PtSb2 (lightly doped, 300 K) by measurement -> band gap 0.1 eV
K2Au2GeS4 by measurement -> band gap 2.9 eV
SmS (approximate value) by measurement -> band gap 0.1 eV
AlSb (ZnS type, 298 K) by measurement -> band gap 1.52 eV
Nb2O5 (crystallized) by measurement -> band gap 3.4 eV
NiO (approximate) by measurement -> band gap 3.8 eV
Ga0.52In0.48P (film, disordered, MOVPE-grown, lattice-matched to GaAs, 300 K) by measurement -> band gap 1.91 eV
Li2CdGeS4 by measurement -> band gap 3.1 eV